Laboratory data

Ta (1800 K) | measured | resistivity 72.5 μΩ cm
Cu (IEC standard annealed copper, 100% IACS) | measured | resistivity 1.7241 μΩ cm
Re (2773 K) | measured | resistivity 132 μΩ cm
W (293 K) | measured | resistivity 5.523 μΩ cm
TaB2 | measured | resistivity 41.4 μΩ cm
Cr (bulk value) | measured | resistivity 13 μΩ cm
Li0.514Cd0.486 (printed value is electrical conductivity, 423 K) | measured | resistivity 14 μΩ cm
Au (ideally pure element, intrinsic part, 295 K) | measured | resistivity 2.2 μΩ cm
Cu3Au (Fm-3m, disordered fcc (A1), phonon part only, residual resistivity subtracted, 298 K) | measured | resistivity 1.8 μΩ cm
Ga (electrical conductivity, 293 K) | measured | resistivity 14.1 μΩ cm
Tl2Ba2CuO6 (normal state, just above Tc, along c, 75 K) | measured | resistivity 100000 μΩ cm
Ni (residual resistivity subtracted, 100 K) | measured | resistivity 1 μΩ cm